What is the band gap of ZrZn2? It has none, as it is a metal.

How wide is the band gap in ZnS2? It's about 2.7 eV.

ZnIn2Se4 has a 1.82 eV band gap.

The accepted value for the band gap of ZnAs2 is approximately 0.92 eV.